Reported measurements

C (Fd-3m, diamond) by measurement -> band gap 5.45 eV
Cu2O (Pn-3m, cuprite) by measurement -> band gap 2.1 eV
SiC (F-43m, 3C, indirect, 300 K) by measurement -> band gap 2.3 eV
KF (Fm-3m) by measurement -> band gap 10.8 eV
Ga0.5In0.5P (direct) by measurement -> band gap 1.85 eV
Cr2S3 by measurement -> band gap 0.9 eV
NiO (bulk, approximate value) by measurement -> band gap 4.0 eV
PbTe (Fm-3m, rocksalt (B1)) by measurement -> band gap 0.28 eV
PbTe by measurement -> band gap 0.21 eV
ZnO (intrinsic ZnO) by measurement -> band gap 3.37 eV
CuInS2 (tetragonal, direct) by measurement -> band gap 1.5 eV
Al0.3Ga0.7As (film) by measurement -> band gap 1.83 eV
ZnS (P63mc, wurtzite, 298 K) by measurement -> band gap 3.75 eV
Te (thermal gap from temperature dependence of intrinsic concentration, intrinsic carrier concentration) by measurement -> band gap 0.33 eV
C (Fd-3m, film, diamond, microcrystalline CVD film, approximate) by measurement -> band gap 5.5 eV
LaCl3 (P63/m, hexagonal, Ce-doped) by measurement -> band gap 7.0 eV